Reported measurements

- Be3Al2Si6O18 (at 589 nm, beryl, natural emerald, trace Cr, Gachala Colombia, in the basal plane): refractive index (experimental) 1.576